Laboratory data

Ti (99.93% pure, 273 K) by measurement -> Seebeck coefficient 7.3 μV/K